Au (desorption energy, sub-monolayer, for O2) | lab-measured | heat of adsorption 0.11 eV
NaCl ((001) face, single adatom, deduced with nucleation model, for Au) | lab-measured | heat of adsorption 0.49 eV
Fe (zero coverage, for CO) | lab-measured | heat of adsorption 2 eV
Mo (polycrystal, desorption activation energy from mean surface lifetime, for F, 1700 to 1835 K) | lab-measured | heat of adsorption 4.6 eV
W ((100) face, single adatom binding energy, derived from desorption field relative to W adatom, for W) | lab-measured | heat of adsorption 8 eV
NaCl ((100) face, single adatoms, from island nucleation experiments, for Ag) | lab-measured | heat of adsorption 0.41 eV
Mo (polycrystal, mean desorption energy, neutrals and ions averaged, for I) | lab-measured | heat of adsorption 3.1 eV